Laboratory data

[measured] TaSi2 (50 g load): microindentation hardness = 1410 kgf/mm²
[measured] Cr: microindentation hardness = 150 kgf/mm²
[measured] SiC: microindentation hardness = 2580 kgf/mm²
[measured] TiC (film, deposited at 1120 °C, 298 K): microindentation hardness = 4160 kgf/mm²